{"formula": "SiC (hexagonal, indirect, 298 K)", "source": "lab-measured", "band gap [eV]": 2.98}
{"formula": "CrSBr (direct, approximate value)", "source": "lab-measured", "band gap [eV]": 1.5}
{"formula": "ZnO (P63mc, wurtzite)", "source": "lab-measured", "band gap [eV]": 3.43}
{"formula": "LiAgIn2GeS6 (monoclinic)", "source": "lab-measured", "band gap [eV]": 2.47}
{"formula": "CuInS2 (from A exciton series limit, wavelength-modulated reflection, 77 K)", "source": "lab-measured", "band gap [eV]": 1.61}
{"formula": "Cu2O (direct)", "source": "lab-measured", "band gap [eV]": 1.95}
{"formula": "Ar (Fm-3m, fcc)", "source": "lab-measured", "band gap [eV]": 14.15}
{"formula": "SiC (P63mc, 6H, indirect)", "source": "lab-measured", "band gap [eV]": 2.8}